composition & method & unit cell \\
\hline
Zr (Im-3m, β (bcc), high-temperature phase) & experiment & a = 3.62 Å \\
V & experiment & a = 3.02 Å \\
Mg3Nd (P63/mmc, β'', DO19, metastable precipitate in Mg alloy) & experiment & a = 6.4 Å, c = 5.2 Å \\
TiCl3 (γ, AlCl3 type) & experiment & a = 6.168 Å \\
CdSe (F-43m, zincblende, 300 K) & experiment & a = 6.08 Å \\
MgO ((100) substrate) & experiment & a = 4.211 Å \\
Fe (Im-3m, δ (bcc), 99.46% iron, 1673 K) & experiment & a = 2.935 Å \\
NaAlSi3O8 (low albite) & experiment & b = 12.781 Å \\